Reported measurements

As measured, FeO (Fm-3m, wüstite, approximate; slightly nonstoichiometric wüstite, 298 K) is found to have a zone-centre TO phonon of 300 cm⁻¹.

As measured, ZnS is found to have a zone-centre TO phonon of 279 cm⁻¹.

As measured, C is found to have a zone-centre TO phonon of 1330 cm⁻¹.

As measured, AlSb (cubic) is found to have a zone-centre TO phonon of 319 cm⁻¹.

As measured, ZnO (A1) is found to have a zone-centre TO phonon of 378 cm⁻¹.

As measured, KBr (low temperature) is found to have a zone-centre TO phonon of 123 cm⁻¹.

As measured, GaAs (77 K) is found to have a zone-centre TO phonon of 270 cm⁻¹.

As measured, Mg2Si (80 K) is found to have a zone-centre TO phonon of 278 cm⁻¹.